Measured properties

La3Ni2O7 (Ruddlesden-Popper, 298 to 1173 K) | experimental | linear thermal expansion coefficient 13.2 10⁻⁶/K
KF (cubic) | experimental | linear thermal expansion coefficient 31.4 10⁻⁶/K
ZrW2O8 (orthorhombic, approximate, above 350 K, along a) | experimental | linear thermal expansion coefficient 11.5 10⁻⁶/K
Ce2(SO4)3(H2O)9 (P63/m, along c, 273 to 308 K) | experimental | linear thermal expansion coefficient 22.12 10⁻⁶/K
TiC (literature value) | experimental | linear thermal expansion coefficient 7.4 10⁻⁶/K
Zn (288 K) | experimental | linear thermal expansion coefficient 27.3 10⁻⁶/K
Ge (273 to 373 K) | experimental | linear thermal expansion coefficient 6.1 10⁻⁶/K
(ZrO2)0.88(Y2O3)0.12 (Fm-3m, polycrystal, cubic, 293 to 1773 K) | experimental | linear thermal expansion coefficient 11.08 10⁻⁶/K
LiIO3 (along a) | experimental | linear thermal expansion coefficient 28 10⁻⁶/K
Al2O3 (ceramic, 99.5% alumina, bulk density 3.85 g/cm3, 293 to 1093 K) | experimental | linear thermal expansion coefficient 8.1 10⁻⁶/K
Sn (white, 293 K) | experimental | linear thermal expansion coefficient 20.5 10⁻⁶/K
HfO2 (811 to 1366 K) | experimental | linear thermal expansion coefficient 6.84 10⁻⁶/K
MgO (293 K) | experimental | linear thermal expansion coefficient 9.7 10⁻⁶/K
Cu (99.95% purity) | experimental | linear thermal expansion coefficient 16.5 10⁻⁶/K
Sm (α, along a, 298 K) | experimental | linear thermal expansion coefficient 9.6 10⁻⁶/K
SnTe (100 K) | experimental | linear thermal expansion coefficient 17.6 10⁻⁶/K